Measured properties

Mn3O4 (298 K) by measurement -> standard entropy 156 J/(mol K)
CdF2 (298 K) by measurement -> standard entropy 77 J/(mol K)
CdS (298 K) by measurement -> standard entropy 70 J/(mol K)
FeWO4 (monoclinic) by measurement -> standard entropy 132 J/(mol K)
BI3 by measurement -> standard entropy 200 J/(mol K)
PbSO4 (298 K) by measurement -> standard entropy 140 J/(mol K)
Te (298 K) by measurement -> standard entropy 50 J/(mol K)
NbSi2 (298 K) by measurement -> standard entropy 70 J/(mol K)
Na2WO4 by measurement -> standard entropy 161 J/(mol K)
Tl2CO3 (298 K) by measurement -> standard entropy 155 J/(mol K)
S (monoclinic, 298 K) by measurement -> standard entropy 33 J/(mol K)
NaBO2 (298 K) by measurement -> standard entropy 74 J/(mol K)
NiCO3 (hexagonal, 298 K) by measurement -> standard entropy 86 J/(mol K)
BiCl3 (298 K) by measurement -> standard entropy 172 J/(mol K)
Ca2Mg5Si8O22(OH)2 (tremolite, 298 K) by measurement -> standard entropy 549 J/(mol K)
Ca2SiO4(H2O)1.17 (298 K) by measurement -> standard entropy 161 J/(mol K)
NH4F (hexagonal, 298 K) by measurement -> standard entropy 72 J/(mol K)
Cr23C6 (298 K) by measurement -> standard entropy 612 J/(mol K)
SrO2 (I4/mmm, 298 K) by measurement -> standard entropy 59 J/(mol K)
Ti2O3 (trigonal, 298 K) by measurement -> standard entropy 77 J/(mol K)
NaAlSi3O8 (low albite, 298.15 K) by measurement -> standard entropy 207 J/(mol K)
IrI3 (298.15 K) by measurement -> standard entropy 145 J/(mol K)
CaH2 (298 K) by measurement -> standard entropy 42 J/(mol K)
UO3 (gamma, 298.15 K) by measurement -> standard entropy 96 J/(mol K)
CsIO4 by measurement -> standard entropy 184 J/(mol K)
PbSe (cubic) by measurement -> standard entropy 103 J/(mol K)
FeS (298.15 K) by measurement -> standard entropy 60 J/(mol K)
CuCl (nantokite, 298 K) by measurement -> standard entropy 86 J/(mol K)
ZnBr2 (I41/acd, 298 K) by measurement -> standard entropy 136 J/(mol K)
Tm2O3 (cubic, 298 K) by measurement -> standard entropy 140 J/(mol K)
CaCO3 (298 K) by measurement -> standard entropy 93 J/(mol K)
ZrSiO4 (298.15 K) by measurement -> standard entropy 84 J/(mol K)